Experimental results

In the laboratory, K (at 254 nm) shows a reflectance of 2.6 %.
In the laboratory, Ge (at 476.8 nm) shows a reflectance of 48 %.
In the laboratory, Cr (at 12398 nm) shows a reflectance of 95.5 %.
According to lab measurements, InAs (at 28570 nm) has a reflectance of 27 %.